Experimental results

## GaP (with Ge)
Measured results
size of the valence band offset: 0.8 eV

## LaAlO3 (film, with Si, Si's edge is higher)
Measured results
size of the valence band offset: 3.2 eV

## Si3N4 (film, 6H-SiC (0001) with graphene interlayer, with SiC, SiC's edge is higher)
Measured results
size of the valence band offset: 0.6 eV

## GaSb (film, approximate, strained-layer superlattice, with AlSb, GaSb's edge is higher)
Measured results
size of the valence band offset: 0.4 eV

## ZnO (ZnO nanosheets on rutile TiO2 nanowires, with TiO2, ZnO's edge is higher)
Measured results
size of the valence band offset: 0.06 eV

## Ge ((001) face, pseudomorphic, Ge strained to cubic Si, with Si, Ge's edge is higher)
Measured results
size of the valence band offset: 0.81 eV

## CdSe (Si overlayer on f substrate, with Si, Si's edge is higher)
Measured results
size of the valence band offset: 1.2 eV

## GaAs (with Al0.5Ga0.5As)
Measured results
size of the valence band offset: 0.21 eV